Values from experiment

composition	Curie temperature (experimental) [K]
Nd0.5Gd1.5Fe16CoN2.9 (R-3m, powder, Th2Zn17 type)	813
Fe16N2 (film, (110) film on InGaAs(001))	813
Zr0.87Hf0.13Zn2 (Fd-3m, cubic Laves, MgCu2 type)	2.9
Gd2Mo2O7 (Fd-3m, pyrochlore)	83